By experiment, one obtains for YBa2Cu3O7 (orthorhombic layered perovskite) a superconducting temperature of 92 K.
By experiment, one obtains for Ba2Ca4Cu5O12 (0245, highest reported, ideal formula) a superconducting temperature of 90 K.